Measured properties

[measured] TiH1.851 (298.15 K): formation enthalpy = -29 kcal/mol
[measured] KHSO4: formation enthalpy = -277 kcal/mol